Values from experiment

| formula | monoclinic angle β [°], experimental |
|---|---|
| BaGe3O6(OH)2 | 105.46 |